Reported measurements

Researchers measured Mg2GeO4 (Pnma, at 589 nm, orthorhombic, greatest principal value) and found that its refractive index is 1.763.